{"formula": "TbMn0.5Fe0.5O3 (orthorhombic, Mn/Fe sublattice ordering, canted (weak ferromagnetism))", "source": "experimental", "Néel temperature [K]": 333}
{"formula": "TbB50 (dimer-like magnetic transition)", "source": "experimental", "Néel temperature [K]": 17}
{"formula": "HoB2C2 (tetragonal)", "source": "experimental", "Néel temperature [K]": 5.9}
{"formula": "LaMnO3 (monoclinic, stoichiometric)", "source": "experimental", "Néel temperature [K]": 141}
{"formula": "NdMn2Ge1.6Si0.4 (I4/mmm, polycrystal, ThCr2Si2 type, paramagnetic to intralayer antiferromagnetic, approximate)", "source": "experimental", "Néel temperature [K]": 430}
{"formula": "EuPdSb (Pnma, TiNiSi type)", "source": "experimental", "Néel temperature [K]": 13}
{"formula": "MnTe (hexagonal layer magnetic ion lattice)", "source": "experimental", "Néel temperature [K]": 307}
{"formula": "CoSiF6(H2O)6 (low-temperature modification, weak ferromagnetism below transition)", "source": "experimental", "Néel temperature [K]": 0.2}
{"formula": "Er3Ga5O12 (Ia-3d, garnet)", "source": "experimental", "Néel temperature [K]": 0.79}
{"formula": "Mn2As (P4/nmm, tetragonal)", "source": "experimental", "Néel temperature [K]": 573}
{"formula": "GdPdSb", "source": "experimental", "Néel temperature [K]": 16}
{"formula": "Mn2Pd3 (lower of two transitions)", "source": "experimental", "Néel temperature [K]": 613}
{"formula": "TbMn2 (Fd-3m, C15)", "source": "experimental", "Néel temperature [K]": 40}
{"formula": "UO2", "source": "experimental", "Néel temperature [K]": 31}
{"formula": "DyCo2Si2 (I4/mmm)", "source": "experimental", "Néel temperature [K]": 21}
{"formula": "Tm (to c-axis modulated order)", "source": "experimental", "Néel temperature [K]": 58}
{"formula": "CuFeO2 (R-3m)", "source": "experimental", "Néel temperature [K]": 15}
{"formula": "UNiSn (coincides with metal-semiconductor transition)", "source": "experimental", "Néel temperature [K]": 47}
{"formula": "Ca2RuO4 (field-altered crystal, weak ferromagnet)", "source": "experimental", "Néel temperature [K]": 135}
{"formula": "Gd0.25Sc0.75", "source": "experimental", "Néel temperature [K]": 46}
{"formula": "UPd2Al3", "source": "experimental", "Néel temperature [K]": 14}
{"formula": "Ce3Al (P63/mmc, α, Ni3Sn type)", "source": "experimental", "Néel temperature [K]": 2.6}
{"formula": "LaMnO3 (orthorhombic perovskite, approximate, under 5% Mn4+)", "source": "experimental", "Néel temperature [K]": 150}
{"formula": "AuMn", "source": "experimental", "Néel temperature [K]": 480}
{"formula": "Rb2MnBr4(H2O)2 (P-1, extrapolated to zero field)", "source": "experimental", "Néel temperature [K]": 3.4}
{"formula": "CoO (tetragonal)", "source": "experimental", "Néel temperature [K]": 291}
{"formula": "Bi0.57Sr0.4Y0.03FeO3 (nanocrystalline, crystallites 13-26 nm)", "source": "experimental", "Néel temperature [K]": 710}
{"formula": "Nd0.5Sr0.5MnO3 (film, approximate, strained 500 A film on LaAlO3, in 2000 Oe, residual ferromagnetic component)", "source": "experimental", "Néel temperature [K]": 170}
{"formula": "Au4(Mn0.15Cr0.85) (approximate)", "source": "experimental", "Néel temperature [K]": 340}
{"formula": "EuTiO3 (cubic perovskite, G-type)", "source": "experimental", "Néel temperature [K]": 5.3}
{"formula": "(NH4)2Mn(SO4)2(H2O)6 (canted antiferromagnet, broad transition)", "source": "experimental", "Néel temperature [K]": 0.18}
{"formula": "EuZn2", "source": "experimental", "Néel temperature [K]": 23}